Reported measurements

## BeO (polycrystal, 773 to 1473 K)
Experimental results
linear thermal expansion coefficient: 9.4 10⁻⁶/K

## C (diamond, 303 K)
Experimental results
linear thermal expansion coefficient: 1 10⁻⁶/K

## Ag (600 K)
Experimental results
linear thermal expansion coefficient: 22 10⁻⁶/K

## LiBr (293 K)
Experimental results
linear thermal expansion coefficient: 50 10⁻⁶/K